Values from experiment

CaMgSi2O6 (C2/c, diopside, to O1 site, shorter bond, for Mg-O) | measured | bond length 2.061 Å
Na10Be4Si4O17 (P-43m, Si-O(1), three per tetrahedron, for Si-O) | measured | bond length 1.652 Å
BaBiO3 (C2/m, type 2 polymorph, monoclinic I2/m, Bi2-O1 bond, for Bi-O, 298 K) | measured | bond length 2.186 Å
NaAlSi3O8 (P-1, albite, mean of T2m site, for Si-O) | measured | bond length 1.616 Å
KO3 (for O-O) | measured | bond length 1.346 Å
Sn2S3 (mean of three, Sn(II), for Sn-S) | measured | bond length 2.67 Å
BaSrFe4O8 (P-31m, trigonal, for Sr-O) | measured | bond length 2.4993 Å
SrZrO3 (Pm-3m, perovskite, for Sr-O) | measured | bond length 2.87 Å
Ba3Si4Nb6O26 (P-62m, for Si-O) | measured | bond length 1.599 Å
Ba0.99Pb0.01SO4 (baryte, mean over sulphate tetrahedron, for S-O) | measured | bond length 1.478 Å
Fe3O4 (Fd-3m, inverse spinel, octahedral Fe site, for Fe-O) | measured | bond length 2.059 Å
TiO2 (P42/mnm, rutile, four equatorial bonds; axial bonds are longer, for Ti-O) | measured | bond length 1.95 Å
CsF (for Cs-F, 298 K) | measured | bond length 3.004 Å
CdSb (oP16, for Cd-Sb) | measured | bond length 2.81 Å
CaSe (for Ca-Se) | measured | bond length 2.96 Å
CdCl2 (CdX2 type, for Cd-Cl) | measured | bond length 2.652 Å
V2O5 (Pmmn, orthorhombic, terminal vanadyl oxygen, shortest bond, for V-O) | measured | bond length 1.577 Å
Ar (fcc, for Ar-Ar) | measured | bond length 3.75 Å
CoSb2 (P21/c, arsenopyrite type, anion-anion bond, for Sb-Sb, 298 K) | measured | bond length 2.857 Å
Ba0.9K0.1BiO3 (Imma, powder, orthorhombic perovskite, Ibmm, longer of two Bi-O distances, for Bi-O, 300 K) | measured | bond length 2.19 Å
K2IrCl6 (for Ir-Cl) | measured | bond length 2.307 Å
Sm2(SO4)3(H2O)8 (to O(1), one of eight Sm-O, for Sm-O) | measured | bond length 2.364 Å
CsF (face-centered cubic alkali halide, for Cs-F) | measured | bond length 3 Å
Tl0.96Ba2NdCu2O6.96 (shortest, Ba-O(3), for Ba-O) | measured | bond length 2.609 Å